[experimental] Li2.08Ti0.92In1.08P3O12 (orthorhombic, calculated from X-ray cell): density = 3.35 g/cm³
[experimental] AgBiSe2 (573 K): density = 7.72 g/cm³
[experimental] Zr3RhH5.5 (amorphous): density = 6.54 g/cm³
[experimental] YBa3B9O18 (P63/m, calculated from X-ray cell): density = 3.89 g/cm³
[experimental] Pb2(UO2)(TeO3)3 (monoclinic, calculated from X-ray cell): density = 7.42 g/cm³
[experimental] AlO(OH) (Cmcm, boehmite, 299 K): density = 3.071 g/cm³
[experimental] Zr (hexagonal, 298 K): density = 6.51 g/cm³
[experimental] ScP: density = 3.28 g/cm³
[experimental] Cu3SnS4 (kuramite): density = 4.56 g/cm³
[experimental] Li2BeSiO4 (liberite): density = 2.69 g/cm³
[experimental] Ag2Te (hessite, monoclinic, specific gravity of mineral): density = 8.4 g/cm³
[experimental] Al2O3 (ceramic, hR10, >99% purity): density = 3.94 g/cm³
[experimental] V2TiO5 (berdesinskiite, from X-ray cell): density = 4.536 g/cm³
[experimental] S (prismatic (monoclinic), 273 K): density = 1.97 g/cm³
[experimental] RbI (120 K): density = 3.625 g/cm³
[experimental] CuS (hexagonal, 293 K): density = 4.68 g/cm³
[experimental] SrAl3PO4SO4(OH)6 (R-3m, svanbergite, natural mineral, some Ca): density = 3.22 g/cm³
[experimental] SrB4O7 (Pmn21): density = 4 g/cm³
[experimental] Ir3Si (I4/mcm, SeTl type): density = 18.52 g/cm³
[experimental] ZrO2 (Fm-3m, cubic, calculated from lattice parameters): density = 6.09 g/cm³
[experimental] BN (P63/mmc, hexagonal, h-BN): density = 2.279 g/cm³
[experimental] CaMnSiO4 (Pnma, glaucochroite, olivine type, from X-ray cell): density = 3.49 g/cm³
[experimental] KCl (Fm-3m, sylvite, specific gravity of mineral): density = 1.98 g/cm³
[experimental] Pb4.32Sb3.68S8.68Cl2.32 (orthorhombic, calculated from X-ray cell): density = 5.83 g/cm³